formula & method & refractive index \\
\hline
CaTh(PO4)2 (P21/c, at 589 nm, lingaitukuang (brabantite), monazite type, natural mineral with minor rare earths, U and Si, middle principal value) & experiment & 1.696 \\
Na2SO4 (at 589 nm, greatest principal value) & experiment & 1.4809 \\
Al2SiO4F2 (at 589 nm, topaz, greatest principal value) & experiment & 1.64 \\
GeO2 (amorphous, glass) & experiment & 1.6 \\